Laboratory data

Researchers measured Gd (atomization enthalpy at 298 K, not 0 K, 298 K) and found that its cohesive energy is 397.5 kJ/mol.